Bi2Sr1.8Gd1.8Ce0.4Cu2O10 (nominal oxygen content) by measurement -> superconducting temperature 40 K
DyBa2Cu3O7 (transition midpoint) by measurement -> superconducting temperature 92.7 K